Values from experiment

Task: give the experimental result for AlP (F-43m, sphalerite, relatively high carrier concentration, 298 K).
Answer: electron mobility 60 cm²/(V s)